{"formula": "Ca3SiO5 (alite M)", "source": "experimental", "monoclinic angle β [°]": 116.31}
{"formula": "K3BAs2 (monoclinic)", "source": "experimental", "monoclinic angle β [°]": 111.68}
{"formula": "ZrTe3 (ZrSe3 type, variant B)", "source": "experimental", "monoclinic angle β [°]": 97.82}
{"formula": "CsBiSiS4 (monoclinic, 153 K)", "source": "experimental", "monoclinic angle β [°]": 109.1}
{"formula": "Fe2CsP5O16", "source": "experimental", "monoclinic angle β [°]": 111.02}
{"formula": "Na2B4O5(OH)4(H2O)8 (borax, 297 K)", "source": "experimental", "monoclinic angle β [°]": 106.62}
{"formula": "ErNiO3 (monoclinic)", "source": "experimental", "monoclinic angle β [°]": 90.11}
{"formula": "NaFeGe2O6 (pyroxene, aegirine type)", "source": "experimental", "monoclinic angle β [°]": 108}
{"formula": "PtP2O7 (monoclinic)", "source": "experimental", "monoclinic angle β [°]": 111.37}
{"formula": "SrFeF5 (monoclinic)", "source": "experimental", "monoclinic angle β [°]": 95.5}
{"formula": "KAl3Si3O10(OH)2 (muscovite)", "source": "experimental", "monoclinic angle β [°]": 95.82}
{"formula": "CaTe3O8 (carlfriesite)", "source": "experimental", "monoclinic angle β [°]": 115.56}
{"formula": "K3Fe(CN)6", "source": "experimental", "monoclinic angle β [°]": 107.5}
{"formula": "Rb2Be(SO4)2(H2O)2", "source": "experimental", "monoclinic angle β [°]": 96.33}
{"formula": "NiSO4(H2O)6 (nickel-hexahydrite)", "source": "experimental", "monoclinic angle β [°]": 98.42}
{"formula": "Ga2S3 (α, monoclinic, ordered)", "source": "experimental", "monoclinic angle β [°]": 121.22}